Measured properties

formula	Schottky barrier for electrons (experimental) [eV]
GaP ((110) face, with Cs)	0.93
SiC (P63mc, film, 4H, Si face, n-type epilayer, with Ni)	1.69
CdTe (with Al, 300 K)	0.76
SiC (P63mc, (0001) face, 4H, Si face, zero-field barrier, with Ti)	1.1
ZnSe (with Au, 300 K)	1.36
Al2O3 (amorphous, film, ALD film on (100) Si, not crystallized, with Al)	2.9
InP ((110) face, n-type, chemically etched surface, with Cu, 300 K)	0.5
GaAs (n-type, Pt/Ti bilayer contact, unreacted, approximate, with Ti)	0.81
MoO3 (film, oxide or sulphide film on metal contact, with Mo)	0.19
GaAs (n-type, effective barrier, before plasma exposure, with Al)	0.74
Ga2O3 (film, β, sputtered film annealed at 900 C, at 1 MHz, with Ni, 298 K)	1.11
CdSe (n-type, with Pt, 300 K)	0.37
InP ((100) face, n-type, chemically etched surface, with Au, 300 K)	0.5
Ga2O3 (C2/m, β, n-type, doping 5-8E18 per cm3, e-beam evaporated contact, ideality factor 1.40, with W)	0.91
Si ((111) face, isopropyl-terminated n-Si, with Hg)	0.8
Si (1e+17 carriers per cm³, n-type, no sputter cleaning before Nb deposition, with Nb)	0.56